Some typical values of the band gap are 1.73 eV for tin hexaselenohypodiphosphate (Sn₂P₂Se₆) and 1.58 eV for Re₆Se₈Cl₂.